compound, source, Vickers hardness [kgf/mm²]
Cr3C2 (orthorhombic), experimental, 2100